K2Cu2GeS4 is a semiconductor. Its bandgap is 2.3 eV.

How wide is the bandgap in Cu3AsS4? It's approximately 1.24 eV.

Au3Cu is metallic, so its bandgap is 0 eV.

BiCu is a metal, with no bandgap.

What is the bandgap of UCu5? It has none, as it is a metal.

The bandgap in copper(I) nitride amounts to 1.75 eV.